Values from experiment

Experiments find that ZnO (in 1 atm Zn vapour, for Zn, 1173 to 1299 K) has an activation energy of diffusion of 3.17 eV. Experiment gives W (bcc, for W) an activation energy of diffusion of 6.6 eV. Experiments find that Al2O3 (α, attributed to extrinsic control by Si impurity, for O) has an activation energy of diffusion of 8.15 eV. Experiments find that Si (interstitial, for Ag, 1297 to 1598 K) has an activation energy of diffusion of 1.15 eV.